Experimental results

As measured, HoB4 (tetragonal) is found to have a unit cell of a = 7.09 Å, c = 4.01 Å.

Cu2Ge0.5Sn0.5Se3 (F-43m, sphalerite) was studied experimentally, and its unit cell equals a = 5.61 Å.

Be (α) was studied experimentally, and its unit cell equals a = 2.29 Å, c = 3.58 Å.

As measured, Li3AlN2 (Ia-3, fluorite-derived) is found to have a unit cell of a = 9.46 Å.

Rh0.654Ru0.346 (α, annealed at 1700 °C, coexisting with ε phase) was studied experimentally, and its unit cell equals a = 3.81 Å.

Ce3PdIn11 was studied experimentally, and its unit cell equals a = 4.69 Å, c = 16.89 Å.

Ni52Mn12.5Fe12.5Ga23 (Fm-3m, powder, L2_1 austenite, 300 K) was studied experimentally, and its unit cell equals a = 5.79 Å.

Cs2SnBr6 (Fm-3m, K2PtCl6 type) was studied experimentally, and its unit cell equals a = 10.8 Å.